Values from experiment

When BaAl2Si2O8 (celsian, printed as specific gravity) is measured, the density is 3.4 g/cm³.

Researchers measured GdB12 (cubic, theoretical density) and found that its density is 4.475 g/cm³.

When N2 (solid) is measured, the density is 1.027 g/cm³.

When MgCO3(H2O)3 (nesquehonite, specific gravity) is measured, the density is 1.84 g/cm³.

Researchers measured Sn2Se6(N2H4)3(N2H5)4 (triclinic, calculated from X-ray cell) and found that its density is 2.618 g/cm³.

When Cs4Si4(NH3)7 (P-1) is measured, the density is 2.49 g/cm³.

Researchers measured Bi12SiO20 (298 K) and found that its density is 9.21 g/cm³.

Researchers measured Cu and found that its density is 8.904 g/cm³.

When Fe3(PO4)2(OH)2 (barbosalite, natural mineral, minor Mn) is measured, the density is 3.6 g/cm³.

When WC (P-6m2, WC-type (Bh)) is measured, the density is 15.77 g/cm³.

Researchers measured Cs2TeCl6 (Fm-3m, K2PtCl6 type, 298 K) and found that its density is 3.501 g/cm³.

When Ti2AlC (polycrystal, 298 K) is measured, the density is 4 g/cm³.

When Se (P3121, trigonal gray) is measured, the density is 4.8088 g/cm³.

When CaWO4 (I41/a, scheelite, 293 K) is measured, the density is 6.062 g/cm³.

When Fe2TiO4 (Fd-3m, ulvospinel, inverse spinel, approximate) is measured, the density is 4.8 g/cm³.

When PaCl4 (298 K) is measured, the density is 4.72 g/cm³.